Measured properties

Task: give the experimental result for AgSbTe2 (sample may contain second phase Ag2Te, 80 to 400 K).
Answer: thermal conductivity 0.711 W/(m K)

Task: give the experimental result for CaF2 (Fm-3m, fluorite, doped with 5% Yb3+).
Answer: thermal conductivity 5.2 W/(m K)

Task: give the experimental result for CaCl2(H2O)6 (solid state).
Answer: thermal conductivity 1.088 W/(m K)

Q: What thermal conductivity has been measured for Al (Fm-3m, fcc, commercial purity, 99.5%, annealed, 298 K)?
A: 222.6 W/(m K).

Task: give the experimental result for CdSiP2 (chalcopyrite).
Answer: thermal conductivity 13.6 W/(m K)

Q: What thermal conductivity has been measured for VB2 (300 K)?
A: 42.3 W/(m K).

Q: What thermal conductivity has been measured for Ge0.3Si0.7 (p-type, 1.8e20 cm-3 B, 1173 K)?
A: 4.6 W/(m K).

Task: give the experimental result for Kr (solid, 90 K).
Answer: thermal conductivity 0.31 W/(m K)

Task: give the experimental result for Cu (1173 K).
Answer: thermal conductivity 321 W/(m K)

Task: give the experimental result for Os.
Answer: thermal conductivity 90 W/(m K)

Q: What thermal conductivity has been measured for BeO (ceramic, 3-7% porosity, 1273 K)?
A: 19.3 W/(m K).

Q: What thermal conductivity has been measured for PbSe (polycrystal, lattice part, n-type, doped with 0.34% PbCl2, spark plasma sintered, 300 K)?
A: 1.6 W/(m K).

Q: What thermal conductivity has been measured for Ta (600 K)?
A: 58.8 W/(m K).

Task: give the experimental result for Fe (293 to 373 K).
Answer: thermal conductivity 70 W/(m K)

Q: What thermal conductivity has been measured for ZrC (typical value, 873.2 K)?
A: 33 W/(m K).

Q: What thermal conductivity has been measured for Rb (solid)?
A: 58.3 W/(m K).